In the laboratory, MoO2 (298 K) shows a formation enthalpy of -590 kJ/mol.
In the laboratory, Tl5Te2Br (298 K) shows a formation enthalpy of -344 kJ/mol.
In the laboratory, CuO (298 K) shows a formation enthalpy of -157 kJ/mol.
According to lab measurements, Ca2V2O7 (298 K) has a formation enthalpy of -3090 kJ/mol.
In the laboratory, Mg3Si2O5(OH)4 (298 K) shows a formation enthalpy of -4360 kJ/mol.
In the laboratory, MoO3 (298 K) shows a formation enthalpy of -770 kJ/mol.
In the laboratory, Na2MoO4 (cubic, 298 K) shows a formation enthalpy of -1530 kJ/mol.
According to lab measurements, SiO2 (quartz, 298 K) has a formation enthalpy of -908 kJ/mol.